Reported measurements

compound	activation energy of diffusion (experimental) [eV]
ZnS (P63mc, wurtzite, single fit over entire range, for Zn, 1198 to 1348 K)	4.2
Fe (α, for S, 1023 to 1173 K)	2.1
SiO2 (for O, 1123 to 1523 K)	1.3
Nb (bcc, dilute limit, lowest of three temperature ranges, for H)	0.068
NaCl (for Cl)	2.2
PbO (polycrystal, β, in air, for Pb, 473 to 733 K)	0.56
SiO2 (amorphous, for OH)	0.68
Fe (bcc, mean of literature values, for O)	1